## Ca2FeAlO5 (tetrahedral site, for Fe, 5 K)
Experimental results
hyperfine field: 454 kOe

## Fe2O3 (α, for Fe, 273 K)
Experimental results
hyperfine field: 525 kOe

## CuCl2(H2O)2 (internal field, antiferromagnetic state, near 0 K, for Cl)
Experimental results
hyperfine field: 28 kOe

## MnFe2O4 (higher-frequency line, for Fe, 296 K)
Experimental results
hyperfine field: 429 kOe

## NiFe2O4 (spinel, octahedral B site, for Ni)
Experimental results
hyperfine field: 94 kOe

## Fe3Al (Fm-3m, DO3, A site (4 Fe and 4 Al nearest neighbours), for Fe)
Experimental results
hyperfine field: 210 kOe

## SrFe12O19 (2a site, for Fe, 300 K)
Experimental results
hyperfine field: 508 kOe

## Fe0.3Co0.7 (at 57Fe probe nuclei, for Fe, 0 K)
Experimental results
hyperfine field: 365 kOe

## Th2Fe17N2.6 (18h site average, for Fe, 85 K)
Experimental results
hyperfine field: 331 kOe

## Ni (dilute Co solute in Ni host, for Co, 0 K)
Experimental results
hyperfine field: 120 kOe

## La0.31Fe0.69 (amorphous, film, approximate, for Fe)
Experimental results
hyperfine field: 300 kOe

## Fe3O4 (magnetite, B site Fe2+, first component, for Fe, 82 K)
Experimental results
hyperfine field: 473 kOe

## EuRu4P12 (Im-3, powder, filled skutterudite, for Eu, 4.2 K)
Experimental results
hyperfine field: 398 kOe

## Fe2B (body-centered tetragonal, one of two magnetically inequivalent Fe sites, at 4.2 or 77 K, for Fe)
Experimental results
hyperfine field: 252 kOe

## GdNi5 (for Gd, 1.15 K)
Experimental results
hyperfine field: 252 kOe

## FeOOH (goethite, well crystallized, typical value, for Fe, 78 K)
Experimental results
hyperfine field: 498 kOe

## V2O3 (monoclinic, extrapolated to 0 K, zero external field, for V, 0 K)
Experimental results
hyperfine field: 186 kOe

## Rh2MnGe (Fm-3m, L2_1 Heusler, dilute Ru impurity at Rh site, for Ru, 293 K)
Experimental results
hyperfine field: 126 kOe

## EuFeO3 (for Fe, 85 K)
Experimental results
hyperfine field: 555 kOe

## Fe1.05Te (Fe1/2 site, second coordination sphere of excess Fe, for Fe, 4.2 K)
Experimental results
hyperfine field: 117 kOe

## Ni (dilute implanted 129I impurity, substitutional site, for I, 4.2 K)
Experimental results
hyperfine field: 295 kOe

## Ni (at dilute 181Ta impurities in Ni host, field negative, for Ta, 298 K)
Experimental results
hyperfine field: 90 kOe

## GdCr2Si2 (for Gd, 4.1 K)
Experimental results
hyperfine field: 244 kOe

## Co (at interstitial positive muon, not at host nucleus; negative sign; dipolar and Lorentz fields subtracted, for mu+)
Experimental results
hyperfine field: 6.2 kOe